Measured properties

[experimental] Mo (298 K): thermal conductivity = 144 W/(m K)
[experimental] Sn (solid at the melting point): thermal conductivity = 56 W/(m K)
[experimental] Al2O3 (ceramic, sintered, 150 K): thermal conductivity = 93 W/(m K)
[experimental] C (diamond, type IIa, 300 K): thermal conductivity = 2000 W/(m K)
[experimental] Al2O3 (ceramic, purity above 99.5%, 298 K): thermal conductivity = 33 W/(m K)
[experimental] B (trigonal, 300 K): thermal conductivity = 29 W/(m K)
[experimental] Cu26.3Nb2Sn5.7S32 (polycrystal, colusite, ordered with interstitial Cu, lattice part, sintered at 973 K, slight sulfur loss, approximate, 670 K): thermal conductivity = 0.47 W/(m K)
[experimental] SiO2 (amorphous, vitreous silica, clear transparent, best literature values, 200 K): thermal conductivity = 1.1 W/(m K)
[experimental] C (monolayer, graphene, suspended, CVD-grown, approximate, one-atom thickness assumed, in the basal plane, 298 K): thermal conductivity = 2800 W/(m K)
[experimental] W (573 K): thermal conductivity = 150 W/(m K)
[experimental] Ge (1200 K): thermal conductivity = 17 W/(m K)
[experimental] Pt (thermocouple wire, >99.99% Pt): thermal conductivity = 70 W/(m K)
[experimental] AlN (ceramic, hot-pressed with Y2O3 sintering aid, 0% porosity): thermal conductivity = 270 W/(m K)
[experimental] NbB2 (hexagonal): thermal conductivity = 17 W/(m K)
[experimental] B (1000 K): thermal conductivity = 6.3 W/(m K)
[experimental] Cu (Fm-3m, fcc, 298 K): thermal conductivity = 398 W/(m K)
[experimental] C (graphite, 1273 K): thermal conductivity = 64 W/(m K)
[experimental] Si3N4 (ceramic, textured, beta-seeded, perpendicular to tape-casting direction): thermal conductivity = 52 W/(m K)
[experimental] (Sm0.5La0.5)2(Zr0.7Ce0.3)2O7 (ceramic, pyrochlore, average over temperature): thermal conductivity = 0.98 W/(m K)
[experimental] Ti (hcp, 298 K): thermal conductivity = 22 W/(m K)
[experimental] Yb0.05Y0.95AlO3 (along a, 100 K): thermal conductivity = 21 W/(m K)
[experimental] SnSe0.985Cl0.015 (polycrystal, p-type, 773 K): thermal conductivity = 0.3 W/(m K)
[experimental] SiC (ceramic, sintered and HIPed, Al sintering aid): thermal conductivity = 110 W/(m K)
[experimental] P (film, black phosphorus, 9.5 nm thick flake, along zigzag): thermal conductivity = 20 W/(m K)